Laboratory data

Ta2O5 (α (high-temperature)) by measurement -> melting point 1870 °C
Ba3Th2Cl14 (incongruent) by measurement -> melting point 585 °C
Ni (cubic) by measurement -> melting point 1460 °C
Pt0.779Rh0.221 (thermocouple alloy, 13 wt% Rh) by measurement -> melting point 1840 °C
BeCl2 by measurement -> melting point 399 °C
Eu2SnS5 (orthorhombic, incongruent) by measurement -> melting point 978 °C
Os (P63/mmc, hcp) by measurement -> melting point 3030 °C
BeCl2(H2O)4 by measurement -> melting point 96 °C
GaSe by measurement -> melting point 938 °C
H2O (ice, in air-saturated water) by measurement -> melting point 0 °C
CdF2 (Fm-3m, fluorite) by measurement -> melting point 1050 °C
MgAl6O10 (cubic) by measurement -> melting point 2000 °C
I2Ta2F11 by measurement -> melting point 120 °C
SnO by measurement -> melting point 1040 °C
Hg3Te2I2 (monoclinic, incongruent (peritectic)) by measurement -> melting point 501 °C
Ga (C2/c, β, metastable phase) by measurement -> melting point -16 °C
YPO4 by measurement -> melting point 2000 °C
MgSO4 (orthorhombic) by measurement -> melting point 1140 °C
V (bcc) by measurement -> melting point 1900 °C
Li6Si2O7 (incongruent) by measurement -> melting point 1030 °C
Cu3Ga5Se9 by measurement -> melting point 1100 °C
Fe3O4 by measurement -> melting point 1590 °C
Al(BH4)3 by measurement -> melting point -64 °C
RbHSO4 by measurement -> melting point 208 °C